Experimental results

Cu6Sn5 (P63/mmc, NiAs type) | experimental | linear thermal expansion coefficient 16.3 10⁻⁶/K